Laboratory data

According to lab measurements, Ag8GeS6 (argyrodite, synthetic, tin-free) has a density of 6.2 g/cm³. In the laboratory, Be shows a density of 1.9 g/cm³. According to lab measurements, PbCl2 has a density of 5.9 g/cm³. In the laboratory, BaS2O6(H2O)2 (C2/c) shows a density of 3.1 g/cm³. According to lab measurements, Fe (high-purity iron, impurities below 0.05%) has a density of 7.9 g/cm³. According to lab measurements, Y2S3 has a density of 3.8 g/cm³. According to lab measurements, MgF2 (sellaite, 298 K) has a density of 3.1 g/cm³. In the laboratory, Cs2Hg6S7 (P42nm, tetragonal) shows a density of 6.9 g/cm³. According to lab measurements, IBr (273 K) has a density of 4.4 g/cm³. According to lab measurements, Bi4TeS2 (R-3m, joséite, measured on natural mineral) has a density of 8.2 g/cm³. In the laboratory, P (red) shows a density of 2.4 g/cm³. In the laboratory, Cu4Br2(OH)6 (orthorhombic) shows a density of 4 g/cm³. According to lab measurements, KH (X-ray density) has a density of 1.4 g/cm³. According to lab measurements, LaN has a density of 6.8 g/cm³. In the laboratory, Cu5TbTe4 (P6/mmm, hexagonal, directly measured, not X-ray) shows a density of 6.9 g/cm³. According to lab measurements, Cu5DyS4 (hexagonal) has a density of 5.3 g/cm³. According to lab measurements, Ti (specific gravity relative to water, 291 K) has a density of 4.5 g/cm³. In the laboratory, PbCO3 (cerussite) shows a density of 6.5 g/cm³. In the laboratory, As (rhombohedral, metallic form) shows a density of 5.7 g/cm³. In the laboratory, CaWO4 (I41/a) shows a density of 6.1 g/cm³. In the laboratory, GaGeTe (rhombohedral, calculated from lattice parameters) shows a density of 5.5 g/cm³. According to lab measurements, W2B (γ, tetragonal) has a density of 17 g/cm³. According to lab measurements, CaSiO3 (pseudowollastonite (α), 298 K) has a density of 2.9 g/cm³. According to lab measurements, PbMn3Al4(CO3)4(SO4)O5(H2O)5 (nasledovite, measured specific gravity, fibrous oolitic aggregate) has a density of 3.1 g/cm³. According to lab measurements, K3In(PO4)2 (monoclinic, X-ray density) has a density of 3.3 g/cm³. According to lab measurements, Ag5.6Hg1.2GeSe6 (γ, orthorhombic, calculated from X-ray cell) has a density of 7.2 g/cm³. According to lab measurements, Ru (computed from lattice constants, 298 K) has a density of 12 g/cm³. According to lab measurements, GePd2 (P-62m, Fe2P type) has a density of 11 g/cm³. According to lab measurements, Mg3(AsO4)2(H2O)22 has a density of 1.8 g/cm³. According to lab measurements, VOSO4(H2O)6 (stanleyite) has a density of 2 g/cm³. According to lab measurements, Ca3Fe2(SiO4)3 (Ia-3d, andradite, printed as specific gravity) has a density of 3.8 g/cm³. In the laboratory, Mg3Si4O10(OH)2 (talc) shows a density of 2.8 g/cm³.